Experimental results

Experiments find that Fe (average specific heat) has a heat capacity of 25 J/(mol K).
Experiments find that CaWO4 (298 K) has a heat capacity of 113 J/(mol K).
Experiments find that SiO2 (amorphous, film, thermal oxide, 298 K) has a heat capacity of 44 J/(mol K).
Experiments find that CuO (C2/c, tenorite, 298 K) has a heat capacity of 42 J/(mol K).
Experiments find that Ho (hexagonal close packed, 298 K) has a heat capacity of 27 J/(mol K).
Experiments find that ZrCl3 (298 K) has a heat capacity of 96 J/(mol K).
Experiments find that Nb (298 K) has a heat capacity of 24 J/(mol K).
Experiments find that NaFeO2 (98.6% pure, 298.15 K) has a heat capacity of 85 J/(mol K).